Laboratory data

## K (293 K)
Experimental results
thermal conductivity: 110 W/(m K)

## Mn (81 K)
Experimental results
thermal conductivity: 4.98 W/(m K)

## Au (commercially pure, at 60% of melting temperature)
Experimental results
thermal conductivity: 296 W/(m K)

## AgBr (cubic)
Experimental results
thermal conductivity: 0.586 W/(m K)

## U (77 K)
Experimental results
thermal conductivity: 21 W/(m K)

## U (high purity, 343 K)
Experimental results
thermal conductivity: 29.9 W/(m K)

## Ta (bcc, 298 K)
Experimental results
thermal conductivity: 55.6 W/(m K)

## As (rhombohedral, 298 K)
Experimental results
thermal conductivity: 35.6 W/(m K)